Reported measurements

When NaNO3 (soda-niter) is measured, the density is 2.25 g/cm³.
Researchers measured AgGaSiSe4 (orthorhombic, calculated from X-ray cell, 180 K) and found that its density is 5.003 g/cm³.